Values from experiment

In the laboratory, Fe (2p3/2, for Fe) shows a core-level binding energy of 707.2 eV.

According to lab measurements, Al2O3 (film, Al 2p, ALD film, for Al) has a core-level binding energy of 74.32 eV.

In the laboratory, La2O3 (film, 3d3/2, surface oxide on La-implanted steel, for La) shows a core-level binding energy of 851.5 eV.

According to lab measurements, NiO (Ni 2p3/2, for Ni) has a core-level binding energy of 854 eV.

In the laboratory, Mg (2p, metallic component at Mg alloy surface, for Mg) shows a core-level binding energy of 49.2 eV.

In the laboratory, Au (polycrystal, 4f, for Au) shows a core-level binding energy of 84 eV.

According to lab measurements, WSe2 (monolayer, 4f5/2, on sapphire, for W) has a core-level binding energy of 35 eV.

In the laboratory, Pb (5d3/2, for Pb) shows a core-level binding energy of 20.3 eV.

According to lab measurements, Cu (2p3/2, for Cu) has a core-level binding energy of 932.4 eV.

In the laboratory, K3Co(CN)6 (2p3/2, for Co) shows a core-level binding energy of 781.9 eV.

According to lab measurements, Dy (3d3/2, for Dy) has a core-level binding energy of 1332 eV.

In the laboratory, NiO (film, 1s, fitted component of corroded Ni coating surface, for O) shows a core-level binding energy of 529.5 eV.

In the laboratory, Ti (2s, for Ti) shows a core-level binding energy of 560.7 eV.

According to lab measurements, LiNi0.4Mn0.4Co0.2O2 (R-3m, powder, alpha-NaFeO2 type, 2p3/2, referenced to C 1s at 284.8 eV, for Mn) has a core-level binding energy of 642.3 eV.

According to lab measurements, MnO (2p1/2, for Mn) has a core-level binding energy of 652.2 eV.

According to lab measurements, NiO (2p1/2, Ni3+ component, slightly Ni-deficient NiO, for Ni) has a core-level binding energy of 873.3 eV.